{"formula": "Sm (upper transition; structure changes again below 14 K)", "source": "measured", "Néel temperature [K]": 106}
{"formula": "VCrO3 (approximate)", "source": "measured", "Néel temperature [K]": 163}
{"formula": "V4O7", "source": "measured", "Néel temperature [K]": 33.3}
{"formula": "Tb3Nd (R-3m, ferromagnetic at low temperatures)", "source": "measured", "Néel temperature [K]": 129}
{"formula": "NaMnF4 (non-collinear antiferromagnet)", "source": "measured", "Néel temperature [K]": 13}
{"formula": "SrMnO3 (perovskite)", "source": "measured", "Néel temperature [K]": 235}
{"formula": "CeRhIn5 (helical order, ambient pressure)", "source": "measured", "Néel temperature [K]": 3.8}
{"formula": "ErBa2Cu3O7 (rare-earth sublattice ordering, for Er)", "source": "measured", "Néel temperature [K]": 0.6}
{"formula": "La0.5Ca0.5MnO3 (approximate, on cooling; charge-order transition from ferromagnetic state)", "source": "measured", "Néel temperature [K]": 155}
{"formula": "Cu3Pr(SeO3)2O2Cl (Pmmn, powder, francisite)", "source": "measured", "Néel temperature [K]": 34}
{"formula": "TbSb (Fm-3m, rock salt)", "source": "measured", "Néel temperature [K]": 14}
{"formula": "MnTiO3 (I)", "source": "measured", "Néel temperature [K]": 62.3}
{"formula": "ZnFe2O4 (spinel)", "source": "measured", "Néel temperature [K]": 10}
{"formula": "UO2 (Fm-3m, fluorite)", "source": "measured", "Néel temperature [K]": 30.5}
{"formula": "NpAs", "source": "measured", "Néel temperature [K]": 175}
{"formula": "BiFeO3 (approximate, G-type)", "source": "measured", "Néel temperature [K]": 640}